Measured properties

composition, source, cohesive energy [eV per atom]
"AlN (P63mc, wurtzite)", measured, 5.81
Ge, measured, 3.85
Ge (heat of sublimation), measured, 3.88
"I (standard enthalpy of atomisation, 298 K)", measured, 1.11
BN (hexagonal), measured, 6.6
"Fe (Im-3m, bcc)", measured, 4.32
Ga (sublimation energy), measured, 2.82
"WC (hexagonal, atomization energy from thermochemical data at 298 K, 298 K)", measured, 8.31
ScI3, measured, 3.23
ReBr3, measured, 3.33
Cs2Se, measured, 2.85
Ce (standard sublimation enthalpy), measured, 4.22
Tl (standard sublimation enthalpy), measured, 1.88
BiCl3, measured, 2.47
Np (0 K), measured, 4.55
S (experimental), measured, 2.85
Ge, measured, 3.87
"As4O6 (claudetite, 0 K)", measured, 4.1007
Re (sublimation energy), measured, 8.1
"Ni (heat of sublimation at 25 C, 298 K)", measured, 4.26
"Ta (Im-3m, bcc)", measured, 8.1
"W (bcc, heat of sublimation)", measured, 8.8
Si (experimental), measured, 4.63
"FeS2 (Pnnm, marcasite)", measured, 3.92